| compound | unit cell, experimental |
|---|---|
| Rh2P (cubic) | a = 5.51 Å |
| BaB2O4 (R3, beta) | a = 12.532 Å, c = 12.717 Å |
| YBa2Cu3O7.04 (ceramic, orthorhombic) | a = 3.81 Å, b = 3.876 Å, c = 11.65 Å |
| LaFeO3 (GdFeO3 type, Pbnm setting) | a = 5.556 Å, b = 5.563 Å, c = 7.854 Å |
| MgSiO3 (enstatite (orthorhombic)) | a = 18.22 Å, b = 8.81 Å, c = 5.2 Å |
| UGa5Fe (P4/mmm, HoGa5Co type) | a = 4.261 Å, c = 6.734 Å |
| NaNiF3 (post-perovskite (CaIrO3 type)) | a = 3.025 Å, b = 10.054 Å, c = 7.399 Å |
| Fe3(PO4)2(OH)2(H2O)4 (whitmoreite) | a = 10 Å, b = 9.73 Å, c = 5.471 Å |
| Ni0.7Ti0.3Fe2O4 (Fd-3m, polycrystal, spinel, 298 K) | a = 8.388 Å |
| KH2PO4 (I-42d, tetragonal, 298 K) | a = 7.434 Å, c = 6.945 Å |
| NaBa3Si2B7O16(OH)4 (garrelsite) | a = 14.639 Å, b = 8.466 Å |
| SnO2 (P42/mnm, film, rutile, sputtered at normal incidence, annealed at 500 °C) | a = 4.761 Å, c = 3.186 Å |
| K2MnF4 (I4/mmm, powder, K2NiF4 type, tetragonal) | a = 4.19 Å, c = 13.2 Å |
| Pr5Co19B6 (P6/mmm, 298 K) | c = 16.56 Å |
| PdSnTe (orthorhombic, cell with doubled c axis) | a = 6.569 Å, b = 6.603 Å, c = 12.885 Å |
| Co (beta, hcp) | a = 2.502 Å, c = 4.061 Å |